composition	unit cell (measured)
Cs2RbPdF6 (I4/mmm, tetragonal distorted elpasolite)	a = 6.41 Å, c = 9.57 Å
Tl0.5Pb0.5Sr2Ca2Cu3O9 (P4/mmm)	a = 3.808 Å, c = 15.232 Å
BiTeI (P-3m1, hexagonal layered, 298 K)	a = 4.3 Å, c = 6.8 Å
KFe2(PO4)2(OH)(H2O)3 (leucophosphite, P21/n setting)	a = 9.782 Å, b = 9.658 Å, c = 9.751 Å
(NH4)2KWO3F3 (Fm-3m, cubic Fm-3m)	a = 8.958 Å
CuSe (P63/mmc, klockmannite)	a = 3.93 Å, c = 17.22 Å
Ga0.83In0.17P (polycrystal, 300 K)	a = 5.53 Å
HfN (film, activated reactive evaporation coating)	a = 4.534 Å
Fe3Nb3C (M6C carbide, precipitate in 18Cr-9Ni-2Nb steel, suggested formula)	a = 11.28 Å
MnTa2O6 (columbite)	c = 5.085 Å
MnAl6Si4O17(OH)2 (davreuxite)	a = 9.518 Å, b = 5.753 Å, c = 12.04 Å
YFe10V2 (I4/mmm, ThMn12 type)	a = 8.496 Å, c = 4.773 Å
Zn1.3Li0.6Ti1.1O3.6F0.4 (Fd-3m, spinel)	a = 8.425 Å
ErFe4B (P6/mmm, CeCo4B type, 298 K)	a = 5.033 Å
Cu (Fm-3m, fcc)	a = 3.597 Å
GeO2 (P3221, α-quartz type)	a = 4.984 Å, c = 5.648 Å
Ti7Fe4Ru18B8 (P4/mbm, 298 K)	a = 17.487 Å, c = 2.962 Å
FeAl (Pm-3m, B2)	a = 2.91 Å
YBa2Cu2.7Fe0.3O7.02 (ceramic, 123, tetragonal)	a = 3.873 Å, c = 11.66 Å
LaSrCoO4 (I4/mmm, K2NiF4 type)	a = 3.806 Å, c = 12.503 Å
KAl3Si3O10(OH)2 (muscovite)	c = 20.073 Å
Al13Co4 (orthorhombic tau^3-Al13Co4)	a = 61 Å, b = 8.1 Å, c = 52 Å
NaAsS2 (monoclinic, P21/b setting, unique axis c)	a = 5.859 Å, b = 5.569 Å, c = 11.291 Å
W5Si3 (tetragonal, T1)	a = 9.605 Å, c = 4.964 Å
YCoO3 (orthorhombic perovskite, Pbnm setting)	a = 5.132 Å, b = 5.417 Å, c = 7.367 Å
KAlSiO4 (orthorhombic)	a = 9.01 Å, b = 15.67 Å, c = 8.57 Å
Ta3CrAl2C (Fd-3m, eta (filled Ti2Ni type))	a = 11.6 Å
Pb(Mn0.3333Nb0.6667)0.06(Zr0.45Ti0.55)0.94O3 (film, tetragonal perovskite)	a = 4.02 Å, c = 4.14 Å
CdTe (300 K)	a = 6.486 Å
Cu3PS2.36Se1.64 (enargite type)	a = 7.465 Å, b = 6.464 Å, c = 6.173 Å
Se10(SO3F)2	a = 8.627 Å, b = 13.114 Å, c = 15.135 Å
LaMg0.5Ir0.5O3 (perovskite, pseudocubic subcell, cube root of volume per formula unit)	a = 3.96 Å